Experimental results

- CuGaSe2 (I-42d, direct, A transition, electroreflectance, 300 K): band gap (lab-measured) 1.68 eV
- CsCdSmSe3 ((010) face): band gap (lab-measured) 2.47 eV
- C (Fd-3m, film, diamond, CVD): band gap (lab-measured) 5.45 eV
- RbBr: band gap (lab-measured) 7.7 eV
- Se (gray): band gap (lab-measured) 1.7 eV
- GaN (A exciton n=1 peak plus exciton binding energy, small residual strain, photoluminescence, 15 K): band gap (lab-measured) 3.5 eV
- Cs3Bi2Br9: band gap (lab-measured) 2.5 eV
- CuAlSe2 (direct, 298 K): band gap (lab-measured) 2.72 eV
- LaCuOTe (P4/nmm, indirect): band gap (lab-measured) 2.4 eV
- HgI2 (P42/nmc, red tetragonal, 4.2 K): band gap (lab-measured) 2.37 eV
- ZnGeAs2 (chalcopyrite, nominal value): band gap (lab-measured) 1.15 eV
- CsCdGdSe3 ((001) face): band gap (lab-measured) 2.54 eV